Reported measurements

In the laboratory, Pd (polycrystal, 298 K) shows a Young's modulus of 134 GPa.
According to lab measurements, MoS2 (exfoliated bilayer, from 2D modulus, in the basal plane) has a Young's modulus of 200 GPa.
In the laboratory, Si (3-5 um thick SOI layer, along [110]) shows a Young's modulus of 169 GPa.
In the laboratory, LiNbO3 (1/s11 at constant electric field, along a) shows a Young's modulus of 173 GPa.
In the laboratory, C (Fd-3m, diamond) shows a Young's modulus of 1160 GPa.
According to lab measurements, Si (Si(100) wafer) has a Young's modulus of 131 GPa.
In the laboratory, Fe (commercially pure iron, typical value) shows a Young's modulus of 212 GPa.
In the laboratory, CrB2 (hexagonal) shows a Young's modulus of 540 GPa.
In the laboratory, Zn (polycrystal, commercially pure, fine-grained, 298 K) shows a Young's modulus of 108 GPa.
According to lab measurements, Ta (296.8 K) has a Young's modulus of 199 GPa.
In the laboratory, SiC (ceramic, pressureless sintered) shows a Young's modulus of 412 GPa.
According to lab measurements, Be (polycrystal, grade O-30H, contains minor BeO) has a Young's modulus of 303 GPa.
According to lab measurements, Cu0.5Ni0.5 (film, homogeneous annealed foil, (111) texture, in-plane) has a Young's modulus of 200 GPa.
In the laboratory, TiZrNbTa (polycrystal, as-cast, arc-melted) shows a Young's modulus of 89 GPa.
In the laboratory, Tl shows a Young's modulus of 8.3 GPa.
According to lab measurements, Th has a Young's modulus of 70 GPa.
In the laboratory, Fe (Im-3m, α, bcc, along [110]) shows a Young's modulus of 219 GPa.
According to lab measurements, Be (polycrystal, annealed extrusions, 298 K) has a Young's modulus of 303 GPa.
In the laboratory, Pd64Fe16P20 (amorphous, 298 K) shows a Young's modulus of 93 GPa.
In the laboratory, Sn (I41/amd, β (tetragonal)) shows a Young's modulus of 44 GPa.
In the laboratory, Ti (polycrystal, commercial-purity titanium, grades 1 and 2, 588.7 K) shows a Young's modulus of 87 GPa.
According to lab measurements, MgAl2O4 (Fd-3m, ceramic, spinel) has a Young's modulus of 269 GPa.
In the laboratory, Pb(Mg0.2183Nb0.4367Ti0.345)O3 (ceramic, 1/s11 at constant field, perpendicular to poling axis) shows a Young's modulus of 75 GPa.
According to lab measurements, MgAl2O4 (ceramic) has a Young's modulus of 294 GPa.
In the laboratory, PbZr0.55Ti0.45O3 (ceramic, poled ceramic, 298 K) shows a Young's modulus of 75 GPa.
According to lab measurements, C (Fd-3m, polycrystal, diamond, CVD, optical grade, average, 298 K) has a Young's modulus of 1130 GPa.
In the laboratory, Ru (P63/mmc, hcp) shows a Young's modulus of 431 GPa.
In the laboratory, Al (298 K) shows a Young's modulus of 68 GPa.
According to lab measurements, BN (ceramic, cubic, 298 K) has a Young's modulus of 850 GPa.
In the laboratory, Al2O3 shows a Young's modulus of 353 GPa.
According to lab measurements, VC (cubic) has a Young's modulus of 434 GPa.
According to lab measurements, Pt0.678Rh0.322 (20 wt% Rh, 673 K) has a Young's modulus of 225 GPa.